[experimental] MgCa2Si2O7 (P-421m, at 589 nm, åkermanite, along c): refractive index = 1.64
[experimental] SiO2 (tridymite): refractive index = 1.485
[experimental] Tb3Ga5O12 (ceramic): refractive index = 1.95
[experimental] HgSe (F-43m, sphalerite): refractive index = 3.7
[experimental] KAl4(AsO4)3(OH)4(H2O)6.5 (at 589 nm, alumopharmacosiderite): refractive index = 1.565
[experimental] K2CrO4 (at 656 nm, orthorhombic, middle principal value): refractive index = 1.7131
[experimental] Ca4B4(BO4)(SiO4)3(OH)3(H2O) (P21/c, at 589 nm, bakerite, least principal value): refractive index = 1.624
[experimental] YCa4O(BO3)3 (at 1061 nm, Nd-doped, least principal value): refractive index = 1.6844
[experimental] LiNbO3 (at 529 nm, along c): refractive index = 2.2325
[experimental] Sc2Si2O7 (at 589 nm, thortveitite, greatest principal value): refractive index = 1.809
[experimental] Na2B4O7(H2O)10 (at 589 nm, borax, single value): refractive index = 1.47
[experimental] NH4H2PO4 (at 550 nm, along c): refractive index = 1.478
[experimental] BaSO4 (at 589 nm, baryte, middle principal value): refractive index = 1.637
[experimental] Zn3(PO4)2(H2O)4 (at 589 nm, hopeite, greatest principal value): refractive index = 1.582
[experimental] Na8K3Fe(SO4)6(OH)2(H2O)10 (at 589 nm, ungemachite, in the basal plane): refractive index = 1.502
[experimental] BaB2O4 (at 643.85 nm, in the basal plane): refractive index = 1.6674
[experimental] FeO(OH) (Pnma, at 589 nm, goethite, middle principal value): refractive index = 2.394
[experimental] Ho2O3 (film, at 500 nm, deposited at 350 C): refractive index = 2
[experimental] YF3 (film, at 300 nm, polycrystalline film, average index): refractive index = 1.593
[experimental] InP (at 800 nm): refractive index = 3.47
[experimental] HNa2PO4(H2O)8 (at 589 nm, middle principal value): refractive index = 1.457
[experimental] KCa4B22O32(OH)10Cl(H2O)4 (P1, at 589 nm, volkovskite, least principal value): refractive index = 1.536
[experimental] Ca6Al2(SO4)3(OH)12(H2O)26 (at 589 nm, ettringite, along c): refractive index = 1.462
[experimental] CaS2O6(H2O)4 (at 589 nm, trigonal, single value): refractive index = 1.5496
[experimental] Na2H2P2O6(H2O)6 (at 535 nm, greatest principal value): refractive index = 1.5074
[experimental] ZnSe (film, at 514.5 nm, thermally evaporated): refractive index = 2.72
[experimental] GeSe4 (amorphous, at 4600 nm): refractive index = 2.4138
[experimental] SnO2 (P42/mnm, cassiterite, red light, artificial violet crystal, in the basal plane): refractive index = 1.985
[experimental] CoF2(HF)5(H2O)6 (at 589 nm, in the basal plane): refractive index = 1.384
[experimental] PbBr2 (at 589 nm, least principal value): refractive index = 2.434
[experimental] TaSi2 (P6222, at 619.9 nm, C40, in the basal plane): refractive index = 3.718
[experimental] Al2O3 (at microwave frequencies, rods): refractive index = 3.1